Measurements on PbTe (direct, 0 K) yield a band gap of 0.2 eV.

Measurements on (PbTiO3)0.6(BiCo0.6667Nb0.3333O3)0.4 yield a band gap of 2.3 eV.

Measurements on Li3AlP2 (orthorhombic, approximate value) yield a band gap of 2.8 eV.

By experiment, one obtains for ZnS a band gap of 3.7 eV.